Tl4GeS4 ($E_g$ = 2.1 eV) is a semiconductor. The valence and conduction bands of Tl2GeTe5 are separated by 0.17 eV. Tl2SiSe3 has a wider band gap (2.1 eV) than AgTlTe2 (0.6 eV).